Experimental results

Q: What activation energy of diffusion has been measured for Mg2SiO4 (Pnma, olivine, for Si)?
A: 375 kJ/mol.

Task: give the experimental result for Fe0.952Ge0.048 (polycrystal, for Fe, 1173 to 1473 K).
Answer: activation energy of diffusion 242.8 kJ/mol

Q: What activation energy of diffusion has been measured for Cr0.0205Zr0.9795 (polycrystal, for Zr, 1200 to 1497 K)?
A: 165.2 kJ/mol.

Task: give the experimental result for SiO2 (quartz, effective diffusion of water, D-H exchange, range spans alpha-beta transition, for H, 748 to 1273 K).
Answer: activation energy of diffusion 123 kJ/mol

Q: What activation energy of diffusion has been measured for Fe0.515Cr0.485 (for Fe, 1273 to 1473 K)?
A: 275.9 kJ/mol.

Q: What activation energy of diffusion has been measured for Ni0.953Si0.047 (polycrystal, chemical interdiffusion, 2.3 wt% Si, for Si, 1373 to 1523 K)?
A: 240 kJ/mol.

Task: give the experimental result for Fe (Im-3m, polycrystal, α, for Ag, 1021 to 1161 K).
Answer: activation energy of diffusion 288.9 kJ/mol

Q: What activation energy of diffusion has been measured for Fe0.703Ni0.297 (polycrystal, for Fe, 1258 to 1578 K)?
A: 305.7 kJ/mol.

Task: give the experimental result for Al0.711Zn0.289 (polycrystal, for Zn, 588 to 611 K).
Answer: activation energy of diffusion 105 kJ/mol

Task: give the experimental result for Fe0.8Pd0.2 (polycrystal, for Pd, 1373 to 1523 K).
Answer: activation energy of diffusion 284.7 kJ/mol

Task: give the experimental result for Ta (interstitial solute, for C).
Answer: activation energy of diffusion 162 kJ/mol

Q: What activation energy of diffusion has been measured for Ni (for Sb, 1203 to 1674 K)?
A: 264 kJ/mol.

Task: give the experimental result for Co0.8Mn0.2 (interdiffusion, for Co-Mn, 1133 to 1423 K).
Answer: activation energy of diffusion 257.2 kJ/mol

Task: give the experimental result for Mo (bcc, for H).
Answer: activation energy of diffusion 22.3 kJ/mol

Task: give the experimental result for Ti (polycrystal, β, second term (Q2) of two-exponential fit, for Fe, 1193 to 1923 K).
Answer: activation energy of diffusion 132.3 kJ/mol

Q: What activation energy of diffusion has been measured for Au (for Sb, 1003 to 1278 K)?
A: 129 kJ/mol.